Experimental results

Pt (thin rod) was studied experimentally, and its Young's modulus equals 167 GPa.
As measured, Pd79.5Au4Si16.5 (amorphous) is found to have a Young's modulus of 85 GPa.
Ge (n-type, 1.5 ohm cm, along [111]) was studied experimentally, and its Young's modulus equals 155 GPa.
As measured, Ti (polycrystal, water-quenched after 24 h at 900 C, 298 K) is found to have a Young's modulus of 117 GPa.
As measured, AlN (P63mc, ceramic, wurtzite, hot-pressed, 1673 K) is found to have a Young's modulus of 275 GPa.
Al (isotropic) was studied experimentally, and its Young's modulus equals 70 GPa.
As measured, Cu (whisker) is found to have a Young's modulus of 126 GPa.
As measured, WC (approximate, 297 K) is found to have a Young's modulus of 690 GPa.
C (Fd-3m, diamond) was studied experimentally, and its Young's modulus equals 1160 GPa.
Mo (metal fibre) was studied experimentally, and its Young's modulus equals 329 GPa.